Q: What density has been measured for GaAs0.6P0.4 (300 K)?
A: 4.9 g/cm³.

Q: What density has been measured for Pt (specific gravity of mineral)?
A: 22 g/cm³.

Task: give the experimental result for Al3Fe.
Answer: density 3.9 g/cm³

Task: give the experimental result for UO2 (Fm-3m, fluorite, theoretical (fully dense)).
Answer: density 11 g/cm³